Laboratory data

By experiment, one obtains for Nd0.1Y0.9Al3(BO3)4 (at 404.7 nm, along c) a refractive index of 1.7292.
Measurements on CdS yield a refractive index of 2.38.
Measurements on PbMoO4 (at 633 nm, higher of two principal indices) yield a refractive index of 2.38.
By experiment, one obtains for KAlSi3O8 (at 589 nm, felspar, greatest principal value) a refractive index of 1.526.